| compound | refractive index, measured |
|---|---|
| TiO2 (Pbca, at 671 nm, brookite, greatest principal value) | 2.6 |